compound & method & linear thermal expansion coefficient [10⁻⁶/K] \\
\hline
FeTe2 (along a, 400 K) & experiment & 24 \\
SiC (fibre, 373 K) & experiment & 4.8 \\
Ca (Fm-3m, fcc (A1), 293 to 373 K) & experiment & 25.2 \\
H2O (ice, 200 K) & experiment & 37.6 \\
Al4.5Si1.5O9.75 (mullite, along c, 1273 to 1873 K) & experiment & 6.3 \\
TiN & experiment & 7.4 \\
Al (unalloyed structural-grade metal, rounded value) & experiment & 24 \\
Al2O3 (average coefficient, along c) & experiment & 9 \\
LiTaO3 (above the Curie temperature, along a) & experiment & 21 \\
KBr & experiment & 41 \\
Mn3AgN (antiperovskite, negative expansion at magnetic transition, 240 to 280 K) & experiment & -14 \\
LaGe (above polymorphic transformation, 773 to 1173 K) & experiment & 7.5 \\
Ti47.5Al45Nb7.5 (polycrystal, α, approximate; high-temperature α field, on cooling from 1305 C before transformation) & experiment & 20 \\
Na2.5Zr2Si1.5P1.5O12 (NaSICON, along a, 298 to 1263 K) & experiment & 2.48 \\
Fe (200 K) & experiment & 10.4 \\
Cu0.482Ni0.518 (49.8 wt% Ni, 273 to 313 K) & experiment & 13.7 \\
Pu (β, along b, 366 to 463 K) & experiment & 14 \\
RbCl (Fm-3m, NaCl structure, 100 K) & experiment & 27.2 \\
Pt (mean, from total elongation 0-1000 °C, 273 to 1273 K) & experiment & 10.19 \\
KBr (Fm-3m, NaCl structure, 300 K) & experiment & 36.8 \\
BeO (ceramic, α, 99.5% pure, density 2.90 g/cm3, 298 to 773 K) & experiment & 7.7 \\
Ce2(SO4)3(H2O)9 (P63/m, along c, 273 to 308 K) & experiment & 22.12 \\
BeAl2O4 (chrysoberyl, along b, 300 K) & experiment & 8.7 \\
Zr2(WO4)(PO4)2 (along c, 60 to 300 K) & experiment & -8.7 \\
SiO2 (P42/mnm, stishovite, along c, 298 to 673 K) & experiment & 4.1 \\
SiC (F-43m, 3C) & experiment & 3.13 \\
C (graphite, in the basal plane, 1000 K) & experiment & 0.8 \\
Fe2B (along a, 293 to 1073 K) & experiment & 11.8 \\
Pt (273 to 473 K) & experiment & 9.15 \\
Si3N4 (273 to 373 K) & experiment & 2.5 \\
CaF2 (Fm-3m, fluorite, 293 K) & experiment & 18.5 \\
AlPO4 (powder, AlPO4-17, anhydrous microporous framework, mean linear value from cell volume, 18 to 300 K) & experiment & -11.7 \\